The band gap is 0 eV for LaNiO3 and 1.8 eV for BTON.